The conduction band of Cd12Ge17B8O58 lies about 4.27 eV above its valence band.

For MgAlB4, the energy gap is zero.

Ru7B3 is a metallic conductor, and has no energy gap.

The valence and conduction bands of B (β-rhombohedral) are separated by about 1.56 eV.

LaB4 is metallic, so its energy gap is 0 eV.

For YRh4B4, the energy gap is zero.

FeB is a metallic conductor, and has no energy gap.

ZrB is a metal (E_g = 0 eV).

HoB6 is a metal (E_g = 0 eV).

Take the energy gap of BAs to be 1.82 eV.